Measured properties

Experiment gives V7S8 (P3221, at 589 nm, eliopoulosite, extraordinary ray Re' of polished grain, not exactly along c; natural mineral with minor Ni, Fe, Co, Mo) a reflectance of 41.3 %. Experiments find that FeAsS (P21/c, at 700 nm, arsenopyrite, R2, polarised, polished section) has a reflectance of 50.5 %. Experiments find that Fe (at 5000 nm) has a reflectance of 90.8 %. Experiment gives Ru (at 10000 nm, electropolished) a reflectance of 96.1 %. Experiments find that Sb2S3 (at 589 nm, stibnite, least principal value) has a reflectance of 30.4 %. Experiment gives InSb (at 619.9 nm, derived from measured dielectric function) a reflectance of 44.3 %. Experiment gives Ag (at 700 nm, native silver) a reflectance of 91.4 %. Experiments find that Pd3Pb2 (P63/mmc, at 740 nm, plumbopalladinite, NiAs type, Rg, greater principal reflectance, natural mineral) has a reflectance of 68.7 %. Experiment gives Si (at 1060 nm, crystalline, typical value, 298 K) a reflectance of 33 %. Experiments find that Cr (at 1600 nm) has a reflectance of 76 %. Experiments find that NiAs3 (Im-3, chloanthite, red light) has a reflectance of 50 %. Experiment gives WC (at 546 nm) a reflectance of 44.5 %. Experiments find that Fe (at 1600 nm) has a reflectance of 74 %. Experiment gives Cr (film, at 550 nm) a reflectance of 55.6 %. Experiments find that Ag4SeS (P212121, at 540 nm, aguilarite) has a reflectance of 31.9 %. Experiments find that PbTe3Cl2 (at 400 nm, radhakrishnaite, R2, higher of the two polarised values) has a reflectance of 24.3 %.